Reported measurements

[measured] UIr (PdBi type): magnetic order = ferromagnetic
[measured] Nd0.5Sr0.5MnO3 (CE-type, charge-ordered insulating phase): magnetic order = antiferromagnetic
[measured] CsMnF3: magnetic order = antiferromagnetic
[measured] Ba2LiOsO6 (Fm-3m, double perovskite): magnetic order = antiferromagnetic
[measured] CuMnSb (Heusler, (111) antiferromagnetic order; real samples with about 2% defects): magnetic order = antiferromagnetic
[measured] LaMnO3 (Pnma, ferromagnetic basal planes coupled antiferromagnetically along c): magnetic order = antiferromagnetic
[measured] Dy2S3 (Pnma, α): magnetic order = antiferromagnetic
[measured] LiCoPO4 (Pnma, olivine): magnetic order = antiferromagnetic
[measured] CeCoGe2.2Si0.8 (polycrystal, BaNiSn3 type): magnetic order = antiferromagnetic
[measured] SrFeO3 (Pm-3m, cubic perovskite, complex spiral structure): magnetic order = antiferromagnetic
[measured] UBi2 (P4/nmm, ZrSiS type): magnetic order = antiferromagnetic
[measured] TbMn2 (cubic, spiral): magnetic order = antiferromagnetic
[measured] GdCo3 (amorphous, collinear): magnetic order = ferrimagnetic
[measured] Fe3P (body-centred tetragonal): magnetic order = ferromagnetic
[measured] U2N2As (hexagonal): magnetic order = antiferromagnetic
[measured] Ba0.875Sr0.125MnO3 (9R): magnetic order = antiferromagnetic
[measured] ZrZn2 (weak itinerant electron ferromagnet): magnetic order = ferromagnetic
[measured] Fe (Im-3m, bcc (α), low temperature): magnetic order = ferromagnetic
[measured] Ce4Sb3 (I-43d, Th3P4 type): magnetic order = ferromagnetic
[measured] DyCd (Pm-3m, CsCl type, sample with excess rare earth): magnetic order = ferromagnetic
[measured] La2CuO4 (Cmce, Bmab (LTO), nearly stoichiometric phase in phase-separated oxygen-doped crystal): magnetic order = antiferromagnetic
[measured] LaMnO3 (Pnma, orthorhombic, A-type spin order): magnetic order = antiferromagnetic
[measured] GdMn2O5 (orthorhombic, wave vector [1/2,0,0]): magnetic order = antiferromagnetic
[measured] UGa3: magnetic order = antiferromagnetic